Measured properties

When Si (approximate) is measured, the melting point is 1420 °C.
When Rh0.901Ni0.099 is measured, the melting point is 1830 °C.